- CaTi0.33Fe0.67O2.67 (tetrahedral site, for Fe, 4.2 K): hyperfine field (experimental) 436 kOe